According to lab measurements, KAl3Si3O10(OH)2 (muscovite, 50 Hz to 100 MHz, 293 to 373 K) has a static permittivity of 7. According to lab measurements, Ba4(Sm0.8Bi0.2)9.333Ti18O54 (ceramic, microwave frequency) has a static permittivity of 92.4. According to lab measurements, GaAs (cubic, constant stress) has a static permittivity of 12.5. According to lab measurements, SrTiO3 (cubic) has a static permittivity of 300. In the laboratory, Na2Al2Si3O10(H2O)2 (natrolite) shows a static permittivity of 5.5. In the laboratory, Ba3MgNb1.75Sb0.25O9 (ceramic, at 5.6 GHz) shows a static permittivity of 25. According to lab measurements, HgS (α (cinnabar), constant stress, along c) has a static permittivity of 25.5. According to lab measurements, BaTi0.95Mn0.05O3 (ceramic, microwave frequency, oxygen-deficient (O3-delta)) has a static permittivity of 71. According to lab measurements, PbZr0.45Ti0.55O3 (film, perovskite, low field 100 V/cm, polycrystalline sol-gel film) has a static permittivity of 1000. In the laboratory, Ge (microwave frequencies) shows a static permittivity of 16. In the laboratory, MgFe2O4 (at 4.5 GHz, quenched from 1200 C, 298 K) shows a static permittivity of 9.66. According to lab measurements, EuO (at microwave frequency) has a static permittivity of 24. According to lab measurements, BaTiO3 (low-temperature value from linear fit of data 15 mK to 7 K, extrapolated to 0 K, 0 K) has a static permittivity of 63.6. According to lab measurements, BaTiO3 (along a) has a static permittivity of 4400. According to lab measurements, KH2PO4 (tetragonal, point group -42m, clamped, in the basal plane) has a static permittivity of 44. In the laboratory, LiNbO3 (R3c, clamped, congruent composition, in the basal plane, 298 K) shows a static permittivity of 44.9.